Laboratory data

formula, source, elastic constant C12 [GPa]
"Na (low reliability, 299 K)", measured, 6.22
(ZrO2)0.879(Y2O3)0.121 (cubic), measured, 105.3
"Mg0.94Fe0.06SiO3 (orthorhombic pyroxene, 298 K)", measured, 73.6
"SiO2 (α-quartz, 298 K)", measured, 6.7
"Al2SiO4F2 (topaz, 298 K)", measured, 126
LaB6 (300 K), measured, 18.2
"Li (Im-3m, A2, adiabatic, 298 K)", measured, 11
KBr (300 K), measured, 5.81